| composition | Knoop hardness [GPa], lab-measured |
|---|---|
| Si3N4 (ceramic, hot pressed) | 17.2 |
| Al2O3 (abrasive) | 25 |
| Si3N4 (ceramic, Knoop 100, 293 K) | 15.5 |
| SiC (ceramic, hot pressed, typical value) | 24.5 |
| Al2SiO4F2 (topaz) | 12.5 |
| MgAl2O4 (100 gf load, commercial stoichiometric crystals, manufacturer's data) | 13.5 |
| SiC (ceramic, mixed 4H and 6H, 2000 g load, 1 wt% C added, 0.22 wt% O in powder) | 21.38 |
| TiB2 (ceramic, 100 g load, combustion synthesised and dynamically compacted, no additives, 99+% dense) | 32.6 |